Experimental results

## PbTe (1.6e+18 carriers per cm³, p-type, undoped interior after ZrCl4 vapour anneal, Hall, 298 K)
Lab-measured results
hole mobility: 0.09 m²/(V s)

## Si (lattice-limited, impurity-free crystal, 300 K)
Lab-measured results
hole mobility: 0.05 m²/(V s)

## InAs (77 K)
Lab-measured results
hole mobility: 0.07 m²/(V s)

## Sn (semiconducting tin, 298 K)
Lab-measured results
hole mobility: 0.3 m²/(V s)

## PbSe (film, 3e+17 carriers per cm³, p-type, epitaxial on BaF2, approximate value, Hall, 77 K)
Lab-measured results
hole mobility: 3 m²/(V s)

## Ge (78 K)
Lab-measured results
hole mobility: 4.5 m²/(V s)

## SnTe (8e+20 carriers per cm³, p-type, Sn-deficient, Hall, 77 K)
Lab-measured results
hole mobility: 0.019 m²/(V s)

## Si (diamond cubic, 298 K)
Lab-measured results
hole mobility: 0.048 m²/(V s)